Experimental results

By experiment, one obtains for In0.11WO3 (onset, approximate, etched sample) a superconducting temperature of 3.8 K.

By experiment, one obtains for LaFeAsO0.92F0.08 (polycrystal) a superconducting temperature of 29 K.

Measurements on GeV3 (Pm-3n, A15) yield a superconducting temperature of 6.01 K.

By experiment, one obtains for Bi2Pt a superconducting temperature of 0.155 K.

By experiment, one obtains for Ti0.5Zr0.5 (approximate) a superconducting temperature of 1.6 K.

By experiment, one obtains for NbSe2 (approximate value) a superconducting temperature of 7 K.

By experiment, one obtains for Nb (bulk value) a superconducting temperature of 9.2 K.

By experiment, one obtains for Ba0.6K0.4BiO3 (approximate value) a superconducting temperature of 31 K.

Measurements on V (Im-3m, bcc) yield a superconducting temperature of 5.46 K.

Measurements on Hg (solid, separated isotopes, mean mass number 202.1) yield a superconducting temperature of 4.159 K.

By experiment, one obtains for HfB (Fm-3m, B1 (NaCl type)) a superconducting temperature of 3.1 K.

By experiment, one obtains for Ti (film, thin film) a superconducting temperature of 1.3 K.

By experiment, one obtains for Zr0.5Nb0.5Ni2Ga (Fm-3m, Heusler, zero-field-cooled, 2.5 mT) a superconducting temperature of 2 K.

By experiment, one obtains for Tl2Ba2CaCu2O8 a superconducting temperature of 119 K.

Measurements on Ti0.91V0.09 (α', quenched) yield a superconducting temperature of 4 K.

By experiment, one obtains for Nb0.1Mo0.35Ru0.35Rh0.1Pd0.1 (P63/mmc, hcp, nominal composition, trace secondary phase) a superconducting temperature of 5.58 K.

Measurements on Nb3Pt (Pm-3n, A15, order parameter 0.94, quenched from 1800 °C) yield a superconducting temperature of 8.7 K.

By experiment, one obtains for V3Al a superconducting temperature of 9.6 K.

By experiment, one obtains for CsBi2 (Fd-3m, C15) a superconducting temperature of 4.7 K.

Measurements on Nb3Rh (Pm-3n, A15) yield a superconducting temperature of 2.64 K.

Measurements on Rb3C60 (approximate value) yield a superconducting temperature of 30 K.

By experiment, one obtains for ScNi2B2C (I4/mmm, LuNi2B2C type) a superconducting temperature of 15 K.

By experiment, one obtains for Tl0.5Pb0.5Sr2Ca2Cu3O9 (approximate, ideal formula) a superconducting temperature of 120 K.

By experiment, one obtains for Gd0.2PbMo6S8 (Chevrel) a superconducting temperature of 14 K.